Reported measurements

When TaC is measured, the melting point is 3800 °C.
Researchers measured VNH4(SO4)2(H2O)12 and found that its melting point is 45 °C.
When Cs3Bi2Br9 is measured, the melting point is 640 °C.
Researchers measured (NH4)Al(SO4)2(H2O)12 (possibly congruent) and found that its melting point is 95 °C.
When Co2B is measured, the melting point is 1260 °C.
Researchers measured Ti3B4 (Immm, Ta3B4 type, incongruent (peritectic)) and found that its melting point is 2200 °C.
Researchers measured CsSnCl3 and found that its melting point is 370 °C.
Researchers measured Tl3InCl6 and found that its melting point is 480 °C.